Experimental results

compound, source, second-harmonic coefficient [pm/V]
"BaTiO3 (at 1060 nm, tetragonal 4mm, d31)", measured, 20